Reported measurements

[lab-measured] Si (interstitial diffusion, for O, 1573 K): diffusion prefactor D0 = 0.21 cm²/s